{"formula": "NaF (Fm-3m, NaCl type)", "source": "measured", "cohesive energy [eV per atom]": 3.96}
{"formula": "In (sublimation energy)", "source": "measured", "cohesive energy [eV per atom]": 2.49}
{"formula": "Ba", "source": "measured", "cohesive energy [eV per atom]": 1.8}
{"formula": "W (Im-3m, bcc)", "source": "measured", "cohesive energy [eV per atom]": 8.66}